formula	Vickers hardness (measured) [kgf/mm²]
Ni78Al10Si12 (Pm-3m, polycrystal, L12 (γ'), rapidly quenched from melt, as-quenched)	445
Ti3Al (P63/mmc, polycrystal, DO19, as-cast, 300 g load)	352
Co (99.98% Co, zone refined, 573 K)	145
MgO (ceramic, approximate)	700
Cu (Fm-3m, fcc, annealed)	50
Tb (α, as-cast)	88
Ta (polycrystal, arc-melted, as cast, 1073 K)	37
Fe3C (cementite, load 0.1 kgf, phase within chilled cast iron)	1100
CoAl (approximate value)	440
TiC (fcc metal lattice)	2850
Pt0.892Rh0.108 (polycrystal, annealed, typical value, composition converted from wt%)	55
CaCO3 (calcite, microhardness)	180
WSi2 (tetragonal, HV 0.1)	1090
UNi5 (microhardness)	350
Fe3O4 (Fd-3m, magnetite)	592
Nb (Im-3m, bcc, 673 K)	130
SiO2 (amorphous, fused quartz, over 99.5% SiO2)	725
Cu2FeSnS4 (stannite, natural mineral, 100 g load)	210
Ni (polycrystal, soft (annealed) state)	90
Mo	290
VC (Fm-3m, NaCl type, microhardness)	2100
Cr3C2 (HV 0.05 microhardness)	1350
MnS (α, 77 K)	208
Al4Cu9 (HV0.01 load)	636
Cr2N (hexagonal)	2500
Rh0.408Pd0.592 (HV 5)	229
Co (99.98% Co, zone refined, 873 K)	43
C (Fd-3m, diamond, microhardness, 50 g load)	8000
Pt (film, electroplated from molten cyanide salt, annealed at 800 C)	48
C (diamond)	9000
Pb (load-corrected true hardness)	5.1
TaN (hexagonal)	1300